The band gap of Cs2AgF4 is around 2.2 eV. How wide is the band gap in BaCuSF? It's about 3.2 eV.